Laboratory data

Experiment gives NiO (cubic) a melting point of 1955 °C.
Experiment gives TiN (fcc) a melting point of 2950 °C.